Reported measurements

formula & method & unit cell \\
\hline
KIO4 (I41/a, tetragonal) & experiment & a = 5.75 Å, c = 12.63 Å \\
Ag3AuTe2 (petzite) & experiment & a = 10.38 Å \\
SnI2 & experiment & a = 14.17 Å, b = 4.535 Å, c = 10.87 Å \\
CaH2 & experiment & a = 5.936 Å, b = 6.838 Å, c = 3.6 Å \\
Tl2Ba2CuO6 & experiment & a = 3.85 Å, c = 23.2 Å \\
CuZn2(AsO4)2 (stranskiite) & experiment & a = 5.073 Å, b = 6.669 Å, c = 5.267 Å \\
Nd9.33(SiO4)6O2 (P63/m, powder, apatite) & experiment & a = 9.563 Å, c = 7.029 Å \\
Pb3O4 (minium, tetragonal) & experiment & a = 8.815 Å, c = 6.565 Å \\
Fe2GeO4 (Fd-3m, spinel, normal spinel) & experiment & a = 8.411 Å \\
Cs3Yb(SO4)3 (R3c, rhombohedral, structure type 3) & experiment & a = 16.05 Å \\
Cu2Te (powder, hexagonal) & experiment & a = 12.605 Å, c = 21.75 Å \\
CaF2 & experiment & a = 5.46 Å \\